Reported measurements

formula	melting point (experimental) [°C]
CeS (cubic)	2440
W2C (hcp)	2750
B5H11	-123
GaS (hexagonal)	965
CrCl3(H2O)6 (monoclinic, [Cr(H2O)4Cl2]Cl.2H2O isomer)	83
Cr2O3	2280
ZrGe (incongruent, peritectic; tentative formula)	2240
CaWO4 (I41/a)	1570
NaIO4	300
CrF3	1420
HgBr2 (rhombic)	236
CrF5	34
H3PO2	27
SeF6 (under own vapour pressure, sublimes below melting point at 1 atm)	-35
Pb2Sb2S5 (incongruent)	570
ZrO2 (approximate)	2750
S2Cl2	-76
YbSn3 (Pm-3m, AuCu3 type)	805
Hg3Te2Cl2	630
ZnTe (cubic)	1300
Lu	1660
La3S4	2100
Pb3O4 (tetragonal)	830
(Na2O)(Al2O3)5.33 (R-3m, β''-Al2O3)	2000